compound	melting point (measured) [K]
SrHfO3	3200
MoSi2 (β)	2303
Sm (bcc)	1346
Ne (fcc)	25.4